Reported measurements

When Al2O3 is measured, the birefringence is 0.008.
When NaSi3AlO8(H2O)1 (at 589 nm) is measured, the birefringence is 0.006.
When BaB2O4 (β) is measured, the birefringence is 0.1126.
Researchers measured Al2O3 (R-3c, corundum, natural colour-change gem, trace impurities) and found that its birefringence is 0.009.
When GdCa4O(BO3)3 (at 1064 nm) is measured, the birefringence is 0.033.
When CaB2Si2O8 (danburite) is measured, the birefringence is 0.009.
When Mg3Si4O10(OH)2 (at 589 nm, talc, gamma minus alpha) is measured, the birefringence is 0.05.
When CaB2Si2O8 (at 589 nm, danburite) is measured, the birefringence is 0.005.
Researchers measured Al2SiO4F2 (topaz, white/blue gem) and found that its birefringence is 0.01.
When K2ZrSi3O9 (P-6, at 589 nm, wadeite) is measured, the birefringence is 0.03.
When KNa3Mg4Si12O30 (P6/mcc, eifelite, natural crystal, partly Mg-substituted) is measured, the birefringence is 0.001.
When KAl3Si3O10(OH)2 (at 589 nm, muscovite) is measured, the birefringence is 0.04.
When SiC (at 589 nm, hexagonal (moissanite)) is measured, the birefringence is 0.043.
When Mg3Si2O5(OH)4 (chrysotile) is measured, the birefringence is 0.008.
When CaAl4Si2O10(OH)2 (at 589 nm, margarite) is measured, the birefringence is 0.012.
When CaTiSiO5 (at 589 nm, sphene (titanite)) is measured, the birefringence is 0.12.